Experimental results

composition	density (lab-measured) [g/cm³]
AlN (film, hexagonal, pulsed laser-deposited film)	3.235
HfB2 (hexagonal, theoretical (X-ray) density)	11.2
Ti2S3	3.584
ZnO	5.68
Sb2S2O (kermesite)	4.68
Na (rounded value, 298 K)	0.97
P4S3 (from lattice constants)	2.06
AlAs (cubic, 300 K)	3.76
ThO2 (Fm-3m, thorianite)	9.991
H2O (P41212, ice III/IX, 98 K)	1.14
CaF2 (Fm-3m, fluorite)	3.15
Be(BH4)2 (tetragonal, 298 K)	0.604
MnY4S7 (C2/m, monoclinic, Y5S7 type, directly measured density)	3.89
(NH4)2SO4 (mascagnite, given as specific gravity)	1.77
RbCd4Ga5Se12 (rhombohedral, hexagonal axes, from X-ray cell)	5.218
K2PtI6 (298 K)	4.96
Na2UO4 (Cmmm, orthorhombic)	5.71
W1.17N (R-3m, δ_R^VI, calculated from lattice constants, approximate composition)	13.6
Ba3(VO4)2 (hexagonal, 298 K)	5.14
MnF2 (P42/mnm, rutile, 298 K)	3.891
Bi2S3 (Pnma, Sb2S3 type)	6.8
PbWO4 (I41/a, scheelite)	8.3
NaI (cubic, thallium-doped)	3.67
CaAl2	2.405
ZnCl2	2.93
CdI2 (hexagonal)	5.67
ZnGa2Se4 (I-4)	5.1
Fe (calculated from X-ray cell)	7.87
Mn6VSi5O18(OH) (P21/c, medaite, mineral, some As substituting for V)	3.7
Cr2O3 (trigonal)	5.21
PbTe (Fm-3m, altaite)	8.314
ZnSO4(H2O)1 (298 K)	3.2